Values from experiment

Measurements on C (Fd-3m, diamond, 298 K) yield a longitudinal speed of sound of 18.2 km/s.

By experiment, one obtains for CaSO4 (anhydrite, isotropic polycrystalline average) a longitudinal speed of sound of 6.01 km/s.

Measurements on SiO2 (coesite, 298 K) yield a longitudinal speed of sound of 8.2 km/s.

By experiment, one obtains for Fe3C (298 K) a longitudinal speed of sound of 6.1 km/s.

Measurements on AlN (ceramic, sample density 3.254 g/cm3) yield a longitudinal speed of sound of 10.73 km/s.

Measurements on SiO2 (amorphous) yield a longitudinal speed of sound of 5.93 km/s.

By experiment, one obtains for Tl3AsSe3 (along [100]) a longitudinal speed of sound of 2.05 km/s.

By experiment, one obtains for SrTiO3 (Pm-3m, perovskite, cubic, Hill average of single-crystal constants, 298 K) a longitudinal speed of sound of 8.029 km/s.

Measurements on CaMgSi2O6 (diopside, along [011]) yield a longitudinal speed of sound of 7.82 km/s.

Measurements on BN (F-43m, zinc blende, derived from elastic constants, along [111], 300 K) yield a longitudinal speed of sound of 17.4 km/s.

By experiment, one obtains for Al (rolled, isotropic) a longitudinal speed of sound of 6.42 km/s.

By experiment, one obtains for ZnS (cubic, along [100], 300 K) a longitudinal speed of sound of 4.9 km/s.

Measurements on EuO (Fm-3m, along [110], 78 K) yield a longitudinal speed of sound of 4.6 km/s.

Measurements on MgSiO3 (enstatite (pyroxene)) yield a longitudinal speed of sound of 8.08 km/s.

By experiment, one obtains for SiO2 (α-quartz, X-cut, along [100]) a longitudinal speed of sound of 5.75 km/s.

Measurements on SiO2 (polycrystal, α-quartz) yield a longitudinal speed of sound of 6.06 km/s.

By experiment, one obtains for CdSe (hexagonal, along [100], 293 K) a longitudinal speed of sound of 3.63 km/s.

By experiment, one obtains for Dy a longitudinal speed of sound of 3.07 km/s.

By experiment, one obtains for SiO2 (amorphous, fused quartz, hypersonic, specimen A, 318 K) a longitudinal speed of sound of 5.993 km/s.

By experiment, one obtains for Mg1.86Fe0.14SiO4 (Pnma, olivine) a longitudinal speed of sound of 8.419 km/s.

Measurements on KMg3AlSi3O10(OH)2 (phlogopite, sample of density 2.82 g/cm3, along [101]) yield a longitudinal speed of sound of 5.76 km/s.

Measurements on KBr (Fm-3m, polycrystal, NaCl structure, derived from elastic constants and density, VRH average) yield a longitudinal speed of sound of 3.032 km/s.

Measurements on KAl3Si3O10(OH)2 (muscovite, average for zero-porosity isotropic aggregate) yield a longitudinal speed of sound of 5.78 km/s.

By experiment, one obtains for CuSbS2 a longitudinal speed of sound of 3.13 km/s.

Measurements on NaBi(MoO4)2 (I41/a, scheelite type, along [001]) yield a longitudinal speed of sound of 3.935 km/s.

By experiment, one obtains for LiNbO3 (46 deg rotated Y-cut, along 46 deg rotated Y) a longitudinal speed of sound of 7.08 km/s.

By experiment, one obtains for Mg2SiO4 (olivine, Hill average of single-crystal constants, 298 K) a longitudinal speed of sound of 8.581 km/s.

Measurements on HgS (cinnabar (α), along c, 293 K) yield a longitudinal speed of sound of 2.45 km/s.

By experiment, one obtains for V (quasi-isotropic, 298 K) a longitudinal speed of sound of 6.027 km/s.

Measurements on Pb yield a longitudinal speed of sound of 2.21 km/s.

By experiment, one obtains for Pb5(SiO4)(VO4)2 (hexagonal, Hill average from measured single-crystal stiffnesses, 298 K) a longitudinal speed of sound of 3.367 km/s.

Measurements on Mn1.65Fe1.305Mg0.006Ca0.039Al2Si3O12 (Ia-3d, garnet, along [110]) yield a longitudinal speed of sound of 8.47 km/s.